Values from experiment

- InSb (like A5, metastable, quenched from 170 kbar into liquid nitrogen): superconducting temperature (experimental) 4.8 K
- Nb3Sn (sintered powder, 75 at.% Nb): superconducting temperature (experimental) 18 K
- Nb3Ga (Pm-3n, A15, highest reported, composition may deviate from 3:1): superconducting temperature (experimental) 20 K
- NbSe2 (approximate): superconducting temperature (experimental) 7 K
- Mo6S6Br2 (R-3, Chevrel): superconducting temperature (experimental) 14 K
- Ti3Ir (Pm-3n, A15): superconducting temperature (experimental) 4.3 K
- YBa2Cu3O7: superconducting temperature (experimental) 90 K
- YBa2Cu3O6.9 (film, orthorhombic, onset, plasma-sprayed coating annealed in oxygen): superconducting temperature (experimental) 90 K
- Sn (zero magnetic field): superconducting temperature (experimental) 3.7 K
- Cs0.30WO3 (hexagonal): superconducting temperature (experimental) 4.8 K
- La1.9Sr0.1CuO3.95 (powder, onset of Meissner effect, approximate): superconducting temperature (experimental) 32 K
- NbS2: superconducting temperature (experimental) 5.5 K
- Bi0.26Tl0.74 (L1_2, ordering uncertain): superconducting temperature (experimental) 4.2 K
- HgBa2CuO4.01 (powder, vacuum reduced, underdoped): superconducting temperature (experimental) 61 K
- V: superconducting temperature (experimental) 5.3 K
- CaFeAsF0.8 (20% F vacancies from H elimination): superconducting temperature (experimental) 29 K